Reported measurements

## FeTiO3 (approximate, for Fe)
Measured results
ordered moment: 4 μB

## NpFe2Ge2 (I4/mmm, ThCr2Si2 type, for Np)
Measured results
ordered moment: 0.9 μB